Measured properties

compound & method & diffusion prefactor D0 [cm²/s] \\
\hline
Ni (for H, 500 to 1000 K) & experiment & 0.00703 \\
Fe (polycrystal, α, for Sb, 1073 to 1173 K) & experiment & 1100 \\
Si (intrinsic, neutral-vacancy component, for P) & experiment & 3.85 \\
Mg2SiO4 (olivine, Mn-Mg interdiffusion, extrapolated to pure forsterite, for Mn, along c) & experiment & 9690 \\
Ag0.9956Sn0.0044 (for Ag, 973 to 1123 K) & experiment & 0.128 \\
Ag (Fm-3m, fcc, for Ag) & experiment & 0.04 \\
Ag (for Zn) & experiment & 0.54 \\
V3Ga (polycrystal, for V, 1298 to 1449 K) & experiment & 15200 \\
Co (self-diffusion, for Co) & experiment & 0.83 \\
KCl (high impurity concentration limit, for Eu, 691 to 823 K) & experiment & 0.0645 \\
Ti (β, for H, 1173 to 1293 K) & experiment & 0.00375 \\
GaP (concentration dependence not accounted for, for Zn) & experiment & 1 \\
Co0.891Ni0.109 (for Co, 1137 to 1321 K) & experiment & 0.61 \\
Fe (Im-3m, bcc, interstitial carbon in ferrite, for C) & experiment & 0.02 \\
Ti (alpha, for Co, in the basal plane, 875 to 1135 K) & experiment & 0.032 \\
Fe (Fm-3m, fcc (gamma), for Ni) & experiment & 0.8 \\